Ca3Al2(SiO4)3 (grossular garnet, isothermal, 600 K) by measurement -> bulk modulus 160 GPa
RbBr (80 K) by measurement -> bulk modulus 16 GPa
LiF by measurement -> bulk modulus 68 GPa
SiC (F-43m, 3C) by measurement -> bulk modulus 227 GPa
RbF (Fm-3m, NaCl type, mean cation polyhedral modulus, equals crystal's by symmetry) by measurement -> bulk modulus 27 GPa
In (measurement temperature between 1 and 300 K) by measurement -> bulk modulus 41 GPa
Mg1.76Fe0.24SiO4 (Fd-3m, ringwoodite, adiabatic, hydrous with 1.00 wt% H2O, K' fixed at 4.8) by measurement -> bulk modulus 176 GPa
Al (approximate, rounded value) by measurement -> bulk modulus 70 GPa
Al by measurement -> bulk modulus 74 GPa
Al2SiO5 (Pnnm, andalusite, 300 K) by measurement -> bulk modulus 162 GPa
ZrN (Fm-3m, cubic rocksalt) by measurement -> bulk modulus 249 GPa
NaCl (isothermal, 750 K) by measurement -> bulk modulus 16 GPa
LiCoO2 by measurement -> bulk modulus 149 GPa
SiO2 (amorphous) by measurement -> bulk modulus 35 GPa
SiO2 (amorphous, 298 K) by measurement -> bulk modulus 37 GPa
SiO2 (quartz, literature value used as rock-model input) by measurement -> bulk modulus 38 GPa